Experiment gives MgCO3 (magnesite, approximate, natural mineral) a density of 3.05 g/cm³.

Experiments find that TaSi2 (given as specific gravity) has a density of 9.14 g/cm³.

Experiment gives Er2Si2O7 (powder, type C (monoclinic), 293 K) a density of 5.78 g/cm³.

Experiment gives PuBr3(H2O)6 (298 K) a density of 3.47 g/cm³.

Experiment gives Li2CO3 (specific gravity) a density of 2.11 g/cm³.

Experiment gives V5Al8 a density of 4.004 g/cm³.

Experiment gives HgCl (calomel, given as specific gravity) a density of 7.15 g/cm³.

Experiments find that B (β, rhombohedral) has a density of 2.35 g/cm³.

Experiments find that Ta2O5 (tantite, calculated from X-ray cell) has a density of 8.45 g/cm³.

Experiments find that Pt (film, fcc, ultrathin film by plasma-enhanced atomic layer deposition) has a density of 20.76 g/cm³.

Experiment gives NaBSi2O6(H2O) (searlesite) a density of 2.45 g/cm³.

Experiment gives Ta (298 K) a density of 16.626 g/cm³.

Experiments find that U (β, 973 K) has a density of 18.139 g/cm³.

Experiments find that ZnGa2Se4 (structure assignment uncertain) has a density of 5.21 g/cm³.

Experiments find that Ba(UO2)2(PO4)2(H2O)6 (P4/nmm, meta-uranocircite II, tetragonal, X-ray density) has a density of 4 g/cm³.

Experiments find that MnO(OH) (manganite) has a density of 4.5 g/cm³.

Experiment gives Nd2SnS5 (orthorhombic, calculated from X-ray cell) a density of 5.504 g/cm³.

Experiment gives Sr3SnO (Pm-3m, perovskite type) a density of 4.78 g/cm³.

Experiment gives Cs (5 K) a density of 1.997 g/cm³.

Experiments find that AgBr (bromargyrite) has a density of 6.5 g/cm³.

Experiments find that As2O3 (amorphous) has a density of 3.7385 g/cm³.

Experiment gives SrCO3 (Pnma, strontianite (aragonite type), calculated from X-ray cell) a density of 3.785 g/cm³.

Experiments find that Cu9S5 (digenite, 298 K) has a density of 5.605 g/cm³.

Experiments find that Pb3Te0.5Ga3Ge2.5O14 (trigonal, calculated from X-ray cell) has a density of 6.821 g/cm³.

Experiments find that NaVS2O (powder, 293 K) has a density of 3.241 g/cm³.

Experiments find that P (red, marked uncertain, 298 K) has a density of 2.2 g/cm³.

Experiments find that Cs2ZnGe3Te8 (orthorhombic, X-ray density) has a density of 5.192 g/cm³.

Experiments find that PbS (Fm-3m, galena, mineral specific gravity) has a density of 7.54 g/cm³.

Experiment gives SrTiO3 (Pm-3m, cubic perovskite, 298 K) a density of 5.18 g/cm³.

Experiment gives BaZrO3 (Pm-3m, cubic perovskite) a density of 6.24 g/cm³.

Experiment gives Fe0.430Mg0.570SO4(H2O)7 (monoclinic, 294.15 K) a density of 1.781 g/cm³.

Experiments find that KI has a density of 3.07 g/cm³.